Measured properties

- CaAl12O19 (at 589 nm, hexagonal, in the basal plane): refractive index (lab-measured) 1.759
- BI3: refractive index (lab-measured) 2.32
- LiF (at 580 nm): refractive index (lab-measured) 1.3923
- Na0.75K0.25AlSiO4 (at 589 nm, nepheline, mean of principal indices): refractive index (lab-measured) 1.54
- KReO4 (I41/a, at 589 nm, in the basal plane): refractive index (lab-measured) 1.645
- Rb2Ni(SO4)2(H2O)6 (at 486 nm, middle principal value): refractive index (lab-measured) 1.5022
- MgAlBO4 (at 589 nm, sinhalite, greatest principal value): refractive index (lab-measured) 1.71
- KIO4 (at 589 nm, tetragonal, in the basal plane, 298 K): refractive index (lab-measured) 1.6205
- KGd(WO4)2 (C2/c, at 1027 nm, Yb-doped, least principal value): refractive index (lab-measured) 1.983
- CaAl3(PO4)2(OH)5(H2O) (at 589 nm, triclinic dimorph of crandallite, least principal value): refractive index (lab-measured) 1.602
- LiNb0.19Ta0.81O3 (at 1060 nm, in the basal plane, 293 K): refractive index (lab-measured) 2.1517
- BeAl2O4 (Pnma, at 589 nm, chrysoberyl, middle principal value): refractive index (lab-measured) 1.748
- Ni (at 589.3 nm): refractive index (lab-measured) 1.79
- GaAs (at 700 nm, 300 K): refractive index (lab-measured) 3.65
- NaBO2(H2O)2 (at 589 nm, least principal value): refractive index (lab-measured) 1.439
- KAl3Si3O10(OH)2 (at 589 nm, muscovite, greatest principal value): refractive index (lab-measured) 1.6007